composition	bond length (experimental) [Å]
P4S3 (for P-P)	2.24
La0.95Ca0.05MnO3 (Pnma, orthorhombic perovskite, Pnma, short Mn-O(II) bond of distorted octahedron, for Mn-O, 4.2 K)	1.91
NiS2 (Pa-3, pyrite, for Ni-S)	2.4
TeO2 (Pbca, tellurite, shortest Te-O distance, for Te-O)	1.88
SnO2 (rutile type, the four equal bonds of the octahedron, for Sn-O)	2.058
BeO (average in BeO4 groups, for Be-O)	1.64
B (α-rhombohedral, mean within B12 icosahedra, for B-B)	1.77
CdSb (oP16, for Sb-Sb)	2.81
HgSe (for Hg-Se)	2.62
BaIrO3 (C2/m, 5H, mean over Ir2 octahedron, for Ir-O, 298 K)	2.072
SmBa2Cu3O7 (Pmmm, orthorhombic, Ba-O(1) bond, for Ba-O)	2.771
MgSO4(H2O)4 (water-sulfate bond with O...O 2.88 A, for O-H)	0.97
Ti2O3 (R-3c, corundum type, for Ti-O)	2.01
Li2CO3 (C2/c, shorter of two C-O distances, for C-O)	1.27
FeOCl (FeOCl type, for Fe-Cl)	2.37
LiEu3O4 (Pnma, shortest Li-O distance, for Li-O)	1.86